composition, source, thermal conductivity [W/(m K)]
"TiC0.54 (approximate value, 293 K)", measured, 6.61